Values from experiment

[lab-measured] Ti (α, calorimetric): Debye temperature = 420 K
[lab-measured] Zn (298 K): Debye temperature = 237 K
[lab-measured] Be (calorimetric): Debye temperature = 1100 K
[lab-measured] Mg (P63/mmc, hcp): Debye temperature = 320 K
[lab-measured] Si (fitted where Cm = half of 3R, calorimetric): Debye temperature = 625 K
[lab-measured] Hg (solid, low-temperature value): Debye temperature = 72 K
[lab-measured] KCl (calorimetric): Debye temperature = 220 K
[lab-measured] EuBa2Fe0.03Cu2.97O7 (powder, 57Fe on copper sites only, from recoil-free fraction, along c): Debye temperature = 350 K
[lab-measured] Pd: Debye temperature = 278 K
[lab-measured] Ta (from about half the Debye temperature up to it, calorimetric): Debye temperature = 230 K
[lab-measured] Au (Debye curve fitted where Cm = half of 3R, calorimetric): Debye temperature = 170 K
[lab-measured] Ti0.706V0.294 (β (bcc), from measured elastic constants by VRH averaging, elastic): Debye temperature = 328 K
[lab-measured] Pb (298 K): Debye temperature = 87 K
[lab-measured] BN (P63mc, w-BN (wurtzite)): Debye temperature = 1460 K
[lab-measured] Se (Debye fit near T/theta = 0.3, calorimetric): Debye temperature = 150 K
[lab-measured] Re: Debye temperature = 430 K
[lab-measured] KBr (Debye-function fit to heat capacity data, calorimetric): Debye temperature = 177 K
[lab-measured] CuGaSe2 (I-42d, chalcopyrite): Debye temperature = 239 K
[lab-measured] KCl (Fm-3m, NaCl structure, low-temperature limit, calorimetric, 0 K): Debye temperature = 233 K
[lab-measured] AgBr (fit at T near theta/2, calorimetric): Debye temperature = 140 K
[lab-measured] Ba8Ni3Si43 (clathrate type-I, resistivity): Debye temperature = 440 K
[lab-measured] ZnSiP2 (I-42d, extrapolated to 0 K, calorimetric): Debye temperature = 445 K
[lab-measured] Co (at T about half the Debye temperature, calorimetric): Debye temperature = 440 K
[lab-measured] Ti0.79Mo0.21 (β, calorimetric): Debye temperature = 308 K